Reported measurements

Cu (commercially pure, 297 K) | measured | Young's modulus 110 GPa
Au (in tension) | measured | Young's modulus 82.7 GPa
Si3N4 (ceramic, typical silicon nitride based cutting tool, 298 K) | measured | Young's modulus 300 GPa
Mo3Si (293 K) | measured | Young's modulus 294.2 GPa
Ni (commercial-purity nickel grade Ni6) | measured | Young's modulus 197.5 GPa
Fe (Im-3m, α, bcc) | measured | Young's modulus 215 GPa
Si3N4 (amorphous, film, LPCVD, approximate) | measured | Young's modulus 270 GPa
Al (hard temper) | measured | Young's modulus 70 GPa
Pd (polycrystal, conventional grain size) | measured | Young's modulus 123 GPa
SiC (F-43m, film, β, CVD coating) | measured | Young's modulus 400 GPa
C (polycrystal, diamond, white CVD diamond, polished growth surface, 1000 mN load) | measured | Young's modulus 1000.1 GPa
Fe (soft iron, 293 K) | measured | Young's modulus 211.4 GPa
TiB (reinforcing phase in titanium alloy) | measured | Young's modulus 371 GPa
HfC | measured | Young's modulus 464 GPa
Mg (polycrystal, disintegrated melt deposition, hot extruded) | measured | Young's modulus 42.8 GPa
Li2Si2O5 (amorphous) | measured | Young's modulus 81.1 GPa
Sr60Mg18Zn22 (amorphous) | measured | Young's modulus 19.7 GPa
C (Fd-3m, diamond, natural) | measured | Young's modulus 1160 GPa
Si (Fd-3m, diamond cubic, isotropic average) | measured | Young's modulus 165.86 GPa
Mg (polycrystal, cast block, average over directions) | measured | Young's modulus 41.79 GPa
Ir (Fm-3m, fcc) | measured | Young's modulus 530 GPa
Fe3O4 (magnetite, mineral average) | measured | Young's modulus 219 GPa
Nb (polycrystal, bcc, 99.97 wt% pure, recrystallized) | measured | Young's modulus 103 GPa
Fe (Im-3m, ferrite (bcc), 771 K) | measured | Young's modulus 176 GPa